Laboratory data

Experiment gives TiO2 (film, at 800 nm, substrate at 400 C) a refractive index of 2.4.
Experiments find that ZrO2 (visible) has a refractive index of 2.1.
Experiments find that BaF2 (Pnma, at 589 nm, PbCl2 type) has a refractive index of 1.5.
Experiment gives Bi4Ge3O12 (undoped) a refractive index of 2.1.
Experiments find that TiO2 (P42/mnm, rutile, in air) has a refractive index of 2.7.
Experiment gives HgS (at 589 nm, uniaxial form listed separately from cinnabar, in the basal plane) a refractive index of 2.6.
Experiments find that NaKCu3O(SO4)3 (C2/c, at 589 nm, euchlorine, middle principal value) has a refractive index of 1.6.
Experiment gives Si (Fd-3m, diamond, 298 K) a refractive index of 3.5.
Experiment gives MnSn(OH)6 (at 589 nm, tetrawickmanite) a refractive index of 1.7.
Experiments find that GeS3 (amorphous, at 589 nm) has a refractive index of 2.1.
Experiments find that LiCaAlF6 (at 633 nm, in the basal plane) has a refractive index of 1.4.
Experiments find that Na4Mn5Si10O24(OH)6(H2O)6 (P31m, at 589 nm, zakharovite, in the basal plane) has a refractive index of 1.6.
Experiments find that As2Se3 (amorphous, at 11000 nm) has a refractive index of 2.8.
Experiment gives Ti0.3Si0.7O2 (amorphous, film, at 550 nm, dip-coated sol-gel film) a refractive index of 1.7.
Experiments find that InSb (at 488 nm) has a refractive index of 3.5.
Experiments find that NaMnPO4 (Pnma, at 589 nm, natrophilite, greatest principal value) has a refractive index of 1.7.
Experiments find that CsI (at 26630 nm, 297 K) has a refractive index of 1.7.
Experiments find that Al2O3 (at 633 nm) has a refractive index of 1.8.
Experiment gives NaCl a refractive index of 1.6.
Experiment gives Mg2Al4Si5O18 (at 589 nm, cordierite, greatest principal value) a refractive index of 1.6.
Experiment gives ZnSO4(H2O)7 (at 486.1 nm, goslarite, least principal value) a refractive index of 1.5.
Experiment gives Ag (at 1000 nm) a refractive index of 0.13.
Experiments find that RbMnCl3 (P63/mmc, at 643.3 nm, hexagonal, along c) has a refractive index of 1.7.
Experiments find that Al2SiO5 (andalusite) has a refractive index of 1.6.
Experiments find that Al2O3 (sapphire) has a refractive index of 1.8.
Experiment gives Nb (at 751 nm) a refractive index of 2.4.
Experiments find that CuSO4K2SO4(H2O)6 (at 589 nm, least principal value, 298 K) has a refractive index of 1.5.
Experiments find that GaP (at THz frequencies) has a refractive index of 3.3.
Experiments find that TiO2 (at 1000 nm, probably evaporated film) has a refractive index of 2.3.
Experiments find that Bi (R-3m, at 589 nm, α-arsenic type) has a refractive index of 2.3.
Experiment gives Mn9(SiO4)4(OH)2 (at 589 nm, jerrygibbsite, natural, about 13% of Mn replaced by Zn, Mg, Ca, Fe, least principal value) a refractive index of 1.8.
Experiment gives HgS (at 10600 nm, in the basal plane, 293 K) a refractive index of 2.6.